Reported measurements

composition, source, transition pressure [kbar]
"CrS (semiconducting to metallic phase, 298 K)", lab-measured, 24
NH4B5O8(H2O)4, lab-measured, 22.8